Reported measurements

## Ag2Yb3 (P4/mbm, U3Si2 type, X-ray density)
Experimental results
density: 8.6 g/cm³

## Y2Fe17 (P63/mmc, Th2Ni17 type, X-ray density)
Experimental results
density: 7.3 g/cm³

## CaMg(CO3)2 (trigonal)
Experimental results
density: 2.9 g/cm³

## BeO (P63mc, bromellite, calculated from X-ray cell)
Experimental results
density: 3 g/cm³

## SiO2 (coesite)
Experimental results
density: 2.9 g/cm³

## Cs2SO4 (orthorhombic, 293 K)
Experimental results
density: 4.2 g/cm³

## SnCl2 (Pnma, orthorhombic, 298 K)
Experimental results
density: 4 g/cm³

## MgOHF (X-ray density)
Experimental results
density: 2.7 g/cm³

## Rh5B4 (hexagonal, theoretical density)
Experimental results
density: 9.6 g/cm³

## Cs2SO4 (Pnma, orthorhombic)
Experimental results
density: 4.2 g/cm³

## CoAsS (cobaltite, typical value for natural mineral)
Experimental results
density: 6.3 g/cm³

## ZrB (cubic, theoretical density)
Experimental results
density: 6.7 g/cm³

## Fe2TiO4 (Fd-3m, ulvospinel)
Experimental results
density: 4.8 g/cm³

## AgBi3S5 (calculated from measured unit cell)
Experimental results
density: 6.7 g/cm³

## NaCl (Fm-3m, halite, specific gravity of mineral)
Experimental results
density: 2.2 g/cm³

## K2S4O6
Experimental results
density: 2.3 g/cm³

## MgAl7O11.5 (Fd-3m, spinel, synthetic, composition approximate)
Experimental results
density: 3.6 g/cm³

## PbTe
Experimental results
density: 8.1 g/cm³

## Lu (hcp)
Experimental results
density: 9.7 g/cm³

## Pu (δ, fcc, 593 K)
Experimental results
density: 16 g/cm³

## CaAl2Si7O18(H2O)6 (Cm, heulandite)
Experimental results
density: 2.1 g/cm³

## IrAs3 (skutterudite)
Experimental results
density: 9.1 g/cm³

## Mn2O3
Experimental results
density: 5 g/cm³

## CuAl6(PO4)4(OH)8(H2O)4 (turquoise)
Experimental results
density: 2.8 g/cm³